Measured properties

Measurements on Na6Si8O19 (amorphous, at 589 nm) yield a refractive index of 1.5.
By experiment, one obtains for K2Pu(NO3)6 (at 589 nm, greatest principal value) a refractive index of 1.7.
Measurements on KI (film, infrared) yield a refractive index of 1.6.
Measurements on Tm2O3 (at 589 nm, B-type, only one index listed) yield a refractive index of 2.
By experiment, one obtains for As2O3 (claudetite) a refractive index of 1.9.
Measurements on C0.60H0.40 (amorphous, film, at 633 nm, hydrogenated amorphous carbon, PECVD below 300 C, high ion energy, sp3 rich; composition in atomic fractions) yield a refractive index of 2.
By experiment, one obtains for Rb2Cu(SO4)2(H2O)6 (at 589 nm, middle principal value) a refractive index of 1.5.
Measurements on LiAlSi4O10 (at 589 nm, petalite, greatest principal value) yield a refractive index of 1.5.
Measurements on Ca3OSiO4 (at 589 nm, least principal value) yield a refractive index of 1.7.
Measurements on Gd3Ga5O12 (Eu-doped) yield a refractive index of 2.
Measurements on SrCO3 (at 671 nm, strontianite, least principal value) yield a refractive index of 1.5.
Measurements on TiO2 (P42/mnm, at 633 nm, rutile, along c) yield a refractive index of 2.9.
Measurements on ZrO2 (at 404.656 nm, cubic, yttria-stabilised cubic zirconia, 298 K) yield a refractive index of 2.2.
By experiment, one obtains for ZnSiF6(H2O)6 (hexagonal) a refractive index of 1.4.
Measurements on KAl3Si3O10(OH)2 (at 589 nm, muscovite, middle principal value, 293 K) yield a refractive index of 1.6.
Measurements on MgK2(SO4)2(H2O)6 (at 589 nm, middle principal value, 298 K) yield a refractive index of 1.5.
By experiment, one obtains for SrTiO3 (cubic, mean index) a refractive index of 2.4.
By experiment, one obtains for LiAlSi2O6 (C2/c, spodumene, approximate average for gem material) a refractive index of 1.7.
By experiment, one obtains for SrCl2(H2O)2 (at 589 nm) a refractive index of 1.6.
By experiment, one obtains for Rb2Fe(SO4)2(H2O)6 (at 589 nm, middle principal value) a refractive index of 1.5.
By experiment, one obtains for SiO2 (amorphous, at 355 nm, fused silica) a refractive index of 1.5.
Measurements on Zn3(PO4)2(H2O)4 (at 589 nm, o- form, middle principal value) yield a refractive index of 1.6.
Measurements on PbFe3(PO4)(SO4)(OH)6 (at 589 nm, corkite, mean index, natural crystal from Utah) yield a refractive index of 1.9.
Measurements on AsI3 (at 589 nm, along c) yield a refractive index of 2.2.